Experiments find that Hg2GeSe4 (tetragonal, low-temperature modification) has a unit cell of c = 11.269 Å.
Experiments find that ZnSnSb2 (I-42d, chalcopyrite, 298 K) has a unit cell of a = 6.273 Å, c = 12.546 Å.
Experiments find that BaPb0.5NbTe2O9 (orthorhombic) has a unit cell of a = 12.46 Å, b = 9.936 Å, c = 7.177 Å.
Experiments find that Co3B (orthorhombic) has a unit cell of a = 4.408 Å, b = 5.223 Å, c = 6.629 Å.
Experiments find that Ga6SnTe10 (rhombohedral) has a unit cell of a = 14.4 Å.
Experiments find that LuFeO3 (powder, perovskite) has a unit cell of a = 5.215 Å, b = 5.554 Å, c = 7.564 Å.
Experiments find that Fe0.1301Zn0.8699 (P63mc, powder, delta) has a unit cell of a = 12.759 Å, c = 57.1 Å.
Experiment gives Ca(UO2)2(SiO3OH)2(H2O)5 (uranophane-α) a unit cell of a = 6.665 Å, b = 7.002 Å, c = 15.909 Å.
Experiments find that Ag2In2GeS6 (monoclinic) has a unit cell of a = 12.221 Å, b = 7.216 Å, c = 12.204 Å.
Experiment gives Cs2TeCl6 (J1_1 (K2PtCl6 type)) a unit cell of a = 10.45 Å.
Experiments find that Cu2MgSn3S8 (powder, cubic) has a unit cell of a = 10.417 Å.
Experiments find that HfC0.97 (299 K) has a unit cell of a = 4.639 Å.
Experiments find that TlPbAs3S6 (edenharterite) has a unit cell of b = 47.507 Å.
Experiment gives CaSnO3 (perovskite, cubic or pseudocubic cell) a unit cell of a = 3.92 Å.
Experiments find that KN3 (tetragonal) has a unit cell of a = 6.106 Å, c = 7.07 Å.
Experiment gives PbSnS2 (teallite) a unit cell of b = 4.28 Å, c = 11.35 Å.